Values from experiment

| formula | unit cell, experimental |
|---|---|
| Na5Dy9F32 (orthorhombic) | a = 5.55 Å, b = 39.23 Å, c = 7.84 Å |
| Bi4Ti3O12 (ferroelectric monoclinic, pseudo-orthorhombic cell) | a = 5.41 Å, b = 5.45 Å, c = 32.8 Å |
| GeS2 (orthorhombic) | a = 11.66 Å, b = 22.34 Å, c = 6.86 Å |
| KZnF3 (Pm-3m, cubic perovskite) | a = 4.06 Å |
| MoOCl2 (MoOCl2 type) | a = 12.77 Å, c = 6.54 Å |
| Fe3O4 (cubic) | a = 8.39 Å |
| Th (Im-3m, β (bcc)) | a = 4.12 Å |
| S (rosickyite (γ)) | a = 8.5 Å, b = 13.16 Å, c = 9.29 Å |
| Ag0.51Dy3GeS7 (hexagonal) | a = 9.8 Å, c = 5.79 Å |
| Ca10(PO4)6F1.75Cl0.25 (powder, apatite) | a = 9.44 Å, c = 6.88 Å |
| BaMo6S8 (triclinic low-temperature, 173 K) | a = 6.59 Å, b = 6.65 Å, c = 6.69 Å |
| Li3Bi (Fm-3m, BiF3 type) | a = 6.72 Å |
| BaTiO3 (hexagonal, phase stable above 1330 C) | a = 5.74 Å, c = 14 Å |
| TiCu4 (Au4Zr type) | a = 4.53 Å |
| RbKS (anti-PbCl2) | a = 8.22 Å, b = 5.04 Å, c = 9.45 Å |
| Na2Al10.66O16.99 (β''-Al2O3, hexagonal axes) | a = 5.59 Å |
| Tc (hcp) | a = 2.73 Å, c = 4.39 Å |
| YMgNi4 (F-43m, C15b, phase in as-cast multiphase alloy, some Cu on Ni sites, 298 K) | a = 7.02 Å |
| AlPO4 (P-31c, powder, AlPO-52 (AFT zeolite type), calcined, partially rehydrated) | a = 13.71 Å, c = 29.68 Å |
| Fe2O3 (R-3c, hematite) | a = 5.04 Å, c = 13.82 Å |
| KGdO2 (R-3m, powder, α-NaFeO2 type) | a = 3.51 Å, c = 18.62 Å |
| CaMnBe2Si5O13(OH)2(H2O)2 (chiavennite) | a = 8.87 Å, b = 31.34 Å, c = 4.79 Å |
| Te (A8) | a = 4.46 Å, c = 5.93 Å |
| Al2O3 (γ, tetragonal) | a = 7.95 Å, c = 7.79 Å |
| Ti4Co4Si7 (I4/mmm, V phase, tetragonal, Ti4Ni4Si7 type) | a = 12.51 Å, c = 4.93 Å |
| CdPdF6 (R-3, LiSbF6 type) | a = 5.08 Å, c = 14.39 Å |
| FeNb2Se4 (P6322, powder, Fe1/2NbSe2 type) | c = 12.77 Å |
| Gd0.5Yb0.5PO4 (I41/amd, zircon type (xenotime)) | a = 6.87 Å, c = 6 Å |
| Fe2O3 (R-3c, powder, hematite, natural sample) | a = 5.04 Å |
| Cu2BaSiSe4 (trigonal) | a = 6.42 Å, c = 16.08 Å |
| EuPr2Se4 (I-43d, Th3P4 type) | a = 8.99 Å |
| Ta3Sb (Pm-3n, A15) | a = 5.26 Å |